Measured properties

Task: give the experimental result for CaF2 (Fm-3m, fluorite, isothermal).
Answer: pressure derivative of the bulk modulus 5.22